It takes 2.8 eV to lift an electron across the band gap of TlI. Hg5Tl7 is a metal, with no band gap.